Laboratory data

- KAlSi3O8 (high sanidine, 298.15 K): formation enthalpy (measured) -3959.6 kJ/mol
- CrI3 (hexagonal, 298 K): formation enthalpy (measured) -205 kJ/mol
- CaCl2: formation enthalpy (measured) -785 kJ/mol
- ThRu (orthorhombic, 298 K): formation enthalpy (measured) -121.8 kJ/mol
- ZnO (hexagonal, 298 K): formation enthalpy (measured) -350.5 kJ/mol
- PbTe (cubic): formation enthalpy (measured) -70.8 kJ/mol
- BeCl2 (298.15 K): formation enthalpy (measured) -490.4 kJ/mol
- FeO (298 K): formation enthalpy (measured) -269 kJ/mol
- ZnS (more stable of two crystalline forms, 298 K): formation enthalpy (measured) -205.98 kJ/mol
- ZnF2: formation enthalpy (measured) -808 kJ/mol
- Cr2N: formation enthalpy (measured) -135.1 kJ/mol
- K2Se: formation enthalpy (measured) -372.6 kJ/mol
- AgF2 (distorted rutile type): formation enthalpy (measured) -365 kJ/mol
- B2O3 (298 K): formation enthalpy (measured) -1264 kJ/mol
- BaH2 (Pnma, 298 K): formation enthalpy (measured) -171 kJ/mol
- CaF2 (Fm-3m, fluorite, 298 K): formation enthalpy (measured) -1229.3 kJ/mol